Researchers measured Mg2SiO4 (α) and found that its elastic constant C23 is 72 GPa.
Researchers measured Ti (hexagonal, 298 K) and found that its elastic constant C23 is 69 GPa.
When CaCO3 (R-3c, calcite) is measured, the elastic constant C23 is 53 GPa.
Researchers measured Mg2SiO4 (forsterite, adiabatic, 298 K) and found that its elastic constant C23 is 73 GPa.
Researchers measured U (α, orthorhombic) and found that its elastic constant C23 is 108 GPa.
When CaMgSiO4 (monticellite (olivine), 298 K) is measured, the elastic constant C23 is 77 GPa.
Researchers measured Co2SiO4 (400 K) and found that its elastic constant C23 is 102 GPa.